Measured properties

Cs2LiAl3F12 (R-3m) by measurement -> unit cell a = 6.97 Å, c = 17.56 Å